{"formula": "Be (P63/mmc, hexagonal close-packed, 373 K)", "source": "experimental", "resistivity [μΩ cm]": 6}